compound, source, density [g/cm³]
"C (Fd-3m, diamond, given as specific gravity)", experimental, 3.521
V2O3 (given as specific gravity), experimental, 4.87
"In (body-centred tetragonal, 293 K)", experimental, 7.31
W (true density), experimental, 19.3
Ag (298 K), experimental, 10.4
S (α face-centered orthorhombic), experimental, 2.07
"CdIn2Se4 (I-4, β)", experimental, 5.54
"Ag8SnSe6 (directly measured, not X-ray, 298 K)", experimental, 7.01
"Ce (Im-3m, δ, bcc, high-temperature phase)", experimental, 6.67
"Cu2CoGeS4 (tetragonal, X-ray density)", experimental, 4.348
"CoAs (modderite, calculated from X-ray cell)", experimental, 8.28
"Pb2Zn(OH)4(SO4)(H2O) (cherokeeite, calculated from X-ray cell)", experimental, 5.011
I2, experimental, 4.98
"BeO (P63mc, wurtzite, X-ray density)", experimental, 3.01
NaBO2(H2O)4 (triclinic), experimental, 1.74
Rb2CO3, experimental, 3.47
CaCl2(H2O)2, experimental, 1.835
"Ni11As8 (P41212, maucherite, calculated from X-ray cell)", experimental, 8.05
Se (metallic), experimental, 4.7924
LiCl (initial density of shock-compression sample), experimental, 2.05
ZnGa2Se4, experimental, 5.215
KCaAl3Si5O16(H2O)6 (phillipsite), experimental, 2.2
"MgAl2O4 (Fd-3m, spinel, 298 K)", experimental, 3.6193
"NiAl0.2Fe1.8O4 (ceramic, X-ray density)", experimental, 5.31
Ti (1173 K), experimental, 4.4
Pd0.948Ru0.042Rh0.010, experimental, 11.98
Al (675 K), experimental, 2.617
ThV2O7 (α), experimental, 4.6
Li2TiO3, experimental, 3.46
Cu26Fe4Ge4S32 (germanite), experimental, 4.46
PdO, experimental, 8.3
Re, experimental, 21.2